Laboratory data

Q: What vacancy migration energy has been measured for Cu2O (enthalpy, for Cu)?
A: 50 kJ/mol.

Task: give the experimental result for SrFeO3 (oxygen-deficient, activation energy of vacancy diffusion, for O).
Answer: vacancy migration energy 79 kJ/mol